LaI3 (orthorhombic) by measurement -> melting point 766 °C
Cd2SiO4 by measurement -> melting point 1246 °C
Ga2U by measurement -> melting point 1355 °C
NaOH(H2O)2 by measurement -> melting point 12.3 °C
NbC (melts with decomposition) by measurement -> melting point 3500 °C
FXeOSeF5 by measurement -> melting point -13 °C
Ag2SO4 by measurement -> melting point 656 °C
GaP by measurement -> melting point 1455 °C